Laboratory data

compound, source, isomer shift [mm/s]
"Si (vs alpha-Fe; dilute Fe impurity, substitutional, neutral, for Fe, 298 K)", experimental, -0.17
"C (diamond, vs alpha-Fe; dilute implanted 57Fe, substitutional site, HTHP diamond, for Fe, 298 K)", experimental, -0.81
"Ba0.1La0.9CoO3 (relative to Fe metal; high-energy line, high-spin trivalent site, for Fe, 720 K)", experimental, 0.29
"Fe2B (powder, against alpha-Fe at RT; in disproportionated Nd-Fe-B powder, for Fe, 298 K)", experimental, 0.127
"Fe2O3 (powder, maghemite, relative to alpha-Fe; octahedral B site Fe3+; natural sample, for Fe, 80 K)", experimental, 0.45
"EuO (153Eu 103-keV transition, relative to Eu2O3, for Eu, 4.2 K)", experimental, 14.5
"SmN (relative to 149Eu in EuF3 source, for Sm)", experimental, 0.07
"EuLa2Se4 (151Eu, Eu2+, against Eu2O3, for Eu, 298 K)", experimental, -13.1
"ScTaTe6O16 (against Cu(I) source at 80 K, for Te, 80 K)", experimental, 0.78
"Fe9O3(Si6O17)(OH)5 (P21/c, deerite, vs alpha-Fe; Fe3+ doublet with splitting 1.05; natural sample, minor Mg, Al, for Fe, 77 K)", experimental, 0.63
"WC (against W metal at 10 K, 100.1 keV transition, for W, 10 K)", experimental, 0.01
"FeOOH (akaganeite, relative to Fe metal; 473 kOe component, for Fe, 77 K)", experimental, 0.52
"FeC0.0717 (Fm-3m, austenite, vs alpha-Fe at room temperature; Fe with no near C neighbours (ordered-model fit), for Fe)", experimental, -0.1
"FeOOH (β, vs alpha-Fe; doublet with 38.6% of area, for Fe, 298 K)", experimental, 0.39
"GdCo4B (1b site, relative to 154SmPd source, for Gd, 4.2 K)", experimental, 0.28
"Li2.29Ti2.83Fe0.13O7 (Pnma, ramsdellite, vs alpha-Fe; octahedral Fe(III), 13% subspectrum, for Fe)", experimental, 0.37